Values from experiment

compound, source, gap (negative if inverted) [eV]
Sn (α), measured, -0.41
HgTe (77 K), measured, -0.25